{"formula": "Si3N4 (ceramic)", "source": "measured", "Vickers hardness [kgf/mm²]": 1580}
{"formula": "Cr3C2 (Pnma, tongbaite, 50 g load)", "source": "measured", "Vickers hardness [kgf/mm²]": 1931}
{"formula": "ZrN (Fm-3m, NaCl type, microhardness)", "source": "measured", "Vickers hardness [kgf/mm²]": 1670}
{"formula": "Ni2B (load 0.05 kgf, 1064 K)", "source": "measured", "Vickers hardness [kgf/mm²]": 150}
{"formula": "Os (annealed)", "source": "measured", "Vickers hardness [kgf/mm²]": 350}
{"formula": "Ni0.877W0.123 (film, as-electrodeposited, nanocrystalline, 5.2 nm grains)", "source": "measured", "Vickers hardness [kgf/mm²]": 696}
{"formula": "MgO (typical value)", "source": "measured", "Vickers hardness [kgf/mm²]": 500}
{"formula": "ZrC (microhardness, HV 0.05 load)", "source": "measured", "Vickers hardness [kgf/mm²]": 2700}
{"formula": "Pd (polycrystal, annealed, commercial purity)", "source": "measured", "Vickers hardness [kgf/mm²]": 40}
{"formula": "SiO2 (amorphous)", "source": "measured", "Vickers hardness [kgf/mm²]": 800}
{"formula": "Cr2O3", "source": "measured", "Vickers hardness [kgf/mm²]": 2915}
{"formula": "Ta (polycrystal, electron-beam-melted bar, annealed 3 h at 1200 °C)", "source": "measured", "Vickers hardness [kgf/mm²]": 83}